Experimental results

- LaTiO3 (approximate): Néel temperature (measured) 140 K
- MnTe0.25Se0.75 (Fm-3m, NaCl type): Néel temperature (measured) 210 K
- Cr2O3 (powder): Néel temperature (measured) 308 K
- Fe1.56Rh0.44O3: Néel temperature (measured) 760 K
- YbVO3 (distorted perovskite, V sublattice, onset of weak ferromagnetism): Néel temperature (measured) 94 K
- GdRh2Si2: Néel temperature (measured) 106 K
- Fe0.97O (Fm-3m, rock salt): Néel temperature (measured) 190 K
- MnS (Fm-3m, α (NaCl type)): Néel temperature (measured) 140 K
- ErNi2B2C: Néel temperature (measured) 6.1 K
- TmTe (Fm-3m, NaCl structure, approximate): Néel temperature (measured) 0.4 K
- TbAs (NaCl type): Néel temperature (measured) 12 K
- Cu2.85Ni0.15Mo2O9 (5.0% Ni substitution, at 0.1 T along a): Néel temperature (measured) 9 K
- UPdIn (small canted ferromagnetic moment below 7 K): Néel temperature (measured) 20 K
- NaMnCl3 (R-3, ilmenite type): Néel temperature (measured) 7.6 K
- La2CuO4 (powder, orthorhombic, onset, heat-treated 950 C, oxygen-deficient): Néel temperature (measured) 220 K
- LaOFeAs (spin-density-wave order): Néel temperature (measured) 137 K